Q: What core-level binding energy has been measured for Zn (2p3/2 (L3), for Zn)?
A: 1022 eV.

Task: give the experimental result for Se (3d5/2, for Se).
Answer: core-level binding energy 55 eV

Q: What core-level binding energy has been measured for Ba0.9Mg0.1Mn0.7Cu0.3O3 (Mn 2p3/2, deconvoluted Mn(IV) component, nominal composition, for Mn)?
A: 642.2 eV.

Task: give the experimental result for AlF3 (β, Al 2p, for Al).
Answer: core-level binding energy 77.5 eV

Task: give the experimental result for FeSO4 (1s, species in wear transfer film, C 1s at 284.8 eV, for O).
Answer: core-level binding energy 532.4 eV

Task: give the experimental result for Tb2O3 (4s, for Tb).
Answer: core-level binding energy 398 eV

Q: What core-level binding energy has been measured for ZnCu0.2Ni0.5Mn1.3O4 (Fd-3m, ceramic, spinel, 2p3/2, Cu+ on A site, minor peak, for Cu)?
A: 930.8 eV.

Q: What core-level binding energy has been measured for Sb2O5 (3d3/2, for Sb)?
A: 539.8 eV.